Experimental results

compound	zone-centre TO phonon (measured) [cm⁻¹]
HgSe (F-43m, zinc blende, 298 K)	130
Si (diamond, bulk, approximate value)	520
Al0.2Ga0.8N (film, A1, along c)	545.3
GaAs (F-43m, zincblende, zero-pressure value of fit to pressure data)	266.4
InN (P63mc, film, wurtzite, E1, textured film on ceramic)	485
Al0.18Ga0.82As (GaAs-like mode)	266.9
Si (film, P-doped polycrystalline film, PH3/SiH4 0.05%, partly amorphous, 298 K)	517.68
RbI	75
NaBr (300 K)	133.6
RbCl	119
C (diamond)	1332.5
NiO (Fm-3m, NaCl-type, green NiO, 298 K)	400
CdSe (P63mc, wurtzite, E1, in the basal plane, 298 K)	172
GaN (P63mc, wurtzite, A1, 300 K)	538
NaBr	135
KCl (Fm-3m, NaCl structure, 300 K)	141
C (polycrystal, diamond, free-standing CVD film)	1332
CdSe (P63mc, wurtzite, E1)	170
CdSe	165
GaN (F-43m, zincblende)	552
ZnTe (F-43m, zincblende, 298 K)	179
C (Fd-3m, diamond, unstressed)	1332
FeO (Fm-3m, wüstite, approximate; slightly nonstoichiometric wüstite, 298 K)	300
ZnO (A1)	380
AlN (P63mc, wurtzite, A1)	607
Si	525
AgBr (Fm-3m, rock-salt)	79.6
RbCl	117
SrF2 (Fm-3m, fluorite, 298 K)	219
SrF2 (298 K)	217
ZnS	270
KCl	141